Values from experiment

compound, source, effective paramagnetic moment [μB]
"Pr (powder, for Pr)", measured, 3.22
Dy0.5Ho0.5Al2 (average per rare-earth atom), measured, 11.7
"Ce0.9Co4Sb10.2Sn1.8 (Im-3, filled skutterudite, for Ce)", measured, 2.28
"CeMo6Se8 (Chevrel phase, near room temperature, for Ce, 298 K)", measured, 2.52
"GdNi1.85Fe0.15 (Fd-3m, MgCu2 type, for Gd)", measured, 8
"MnI2 (P-3m1, for Mn)", measured, 5.88
"EuTiO3 (perovskite, for Eu)", measured, 7.3
"RbNiBr3 (P63/mmc, for Ni, 293 K)", measured, 2.84
"MnSe (Fm-3m, α, B1, for Mn)", measured, 5.88
"NiI2 (for Ni, 293 K)", measured, 3.25
"Fe (from Curie constant above Curie point, for Fe)", measured, 3.15
"DyCoSi2 (Cmcm, CeNiSi2 type, for Dy)", measured, 10.7